Laboratory data

Experiment gives Be (99.5% pure metal) a melting point of 1278 °C. Experiment gives LiCl (cubic) a melting point of 610 °C. Experiments find that TlBr (Pm-3m, CsCl type) has a melting point of 462 °C. Experiments find that NiGe has a melting point of 850 °C. Experiments find that Fe2SiO4 (olivine) has a melting point of 1205 °C. Experiment gives Pu (ε, cubic) a melting point of 640 °C. Experiment gives S (monoclinic (β)) a melting point of 119 °C. Experiment gives LaF3 (hexagonal) a melting point of 1493 °C. Experiment gives Cu (electrolytic copper, 99.9% purity) a melting point of 1083 °C. Experiment gives TbS a melting point of 1970 °C. Experiment gives WCl5 (NbCl5 type) a melting point of 244 °C. Experiments find that Ni2Si (after solid-state transformation at 1255 C) has a melting point of 1306 °C. Experiments find that Pr6O11 has a melting point of 2050 °C. Experiments find that Sn (β (white)) has a melting point of 232 °C. Experiment gives KNO3 a melting point of 330 °C. Experiment gives WF6 a melting point of 2 °C. Experiment gives BaHg11 (incongruent) a melting point of 255 °C. Experiment gives Fe2V4O13 a melting point of 715 °C. Experiment gives Rh0.202Co0.798 a melting point of 1460 °C. Experiment gives TlHgCl3 a melting point of 224 °C. Experiment gives Ag2SO4 a melting point of 660 °C. Experiments find that Cu2SnTe3 (incongruent) has a melting point of 412 °C. Experiments find that KCrCl3 has a melting point of 495 °C. Experiments find that MnBr2 has a melting point of 698 °C. Experiments find that F2 (solid) has a melting point of -219.7 °C. Experiment gives NdAlO3 a melting point of 2090 °C. Experiments find that SeO2 (above 1 atm sublimation point) has a melting point of 340 °C. Experiments find that WC (approximate) has a melting point of 2776 °C. Experiment gives VN (face-centred cubic) a melting point of 2050 °C. Experiments find that Y3Fe5O12 (garnet, incongruent, to solid YFeO3 plus liquid) has a melting point of 1555 °C. Experiment gives B16H20 a melting point of 99 °C. Experiment gives CdSe (wurtzite) a melting point of 1258 °C.